Laboratory data

Researchers measured (NH4)2Cd(NH3)3(H2O)(SO4)2 (at 589 nm, least principal value) and found that its refractive index is 1.5. Researchers measured SiC (at 589 nm, hexagonal (synthetic moissanite), in the basal plane) and found that its refractive index is 2.6. When MgSiO3 (at 589 nm, greatest principal value) is measured, the refractive index is 1.7. Researchers measured K2S2O6 (at 1709 nm, in the basal plane, 298 K) and found that its refractive index is 1.4.